Values from experiment

When Cs (298 K) is measured, the standard entropy is 20 cal/(mol K).
When BaZrO3 (298 K) is measured, the standard entropy is 30 cal/(mol K).